{"formula": "MgBPO4(OH)2(H2O)2 (trigonal)", "source": "experimental", "unit cell": "a = 14.95 Å, c = 13.81 Å"}
{"formula": "CaCO3 (R-3c, calcite, natural grey vein calcite, minor impurities)", "source": "experimental", "unit cell": "a = 5.02 Å"}
{"formula": "NH4ClO4 (H0_5 type (cubic), 528 K)", "source": "experimental", "unit cell": "a = 7.67 Å"}
{"formula": "CaNi5 (P6/mmm, Zn5Ca type)", "source": "experimental", "unit cell": "a = 4.96 Å, c = 3.95 Å"}
{"formula": "Na2ZrSi3O9(H2O)2 (catapleiite)", "source": "experimental", "unit cell": "a = 12.78 Å, b = 7.42 Å, c = 20.16 Å"}
{"formula": "MoS2 (P63/mmc, 2H)", "source": "experimental", "unit cell": "a = 3.2 Å"}
{"formula": "Sr(Ga0.5Re0.5)O3 ((NH4)3FeF6 type)", "source": "experimental", "unit cell": "a = 7.84 Å"}
{"formula": "NaTb9(SiO4)6O2 (P63/m, powder, apatite)", "source": "experimental", "unit cell": "a = 9.39 Å, c = 6.84 Å"}
{"formula": "Ba(Cr0.5U0.5)O3 (perovskite, (NH4)3FeF6 type)", "source": "experimental", "unit cell": "a = 8.3 Å"}
{"formula": "NbCo2 (Fd-3m, C15)", "source": "experimental", "unit cell": "a = 6.76 Å"}
{"formula": "Mg0.955Co0.045O (Fm-3m, powder, rock salt (MgO type), high-surface-area powder, outgassed at 1000 C, sealed in vacuo)", "source": "experimental", "unit cell": "a = 4.21 Å"}
{"formula": "BAs (zincblende, 298 K)", "source": "experimental", "unit cell": "a = 4.78 Å"}
{"formula": "Ag2HgSnS4 (orthorhombic)", "source": "experimental", "unit cell": "c = 6.71 Å"}
{"formula": "P4S3 (powder, orthorhombic, axis setting with a < b)", "source": "experimental", "unit cell": "a = 9.66 Å, b = 10.6 Å"}
{"formula": "Ni74Al18.5Fe7.5 (polycrystal, nanocrystalline, partly disordered after high-pressure shear)", "source": "experimental", "unit cell": "a = 3.58 Å"}
{"formula": "RbFeVF6 (Fd-3m, RbNiCrF6 type)", "source": "experimental", "unit cell": "a = 10.32 Å"}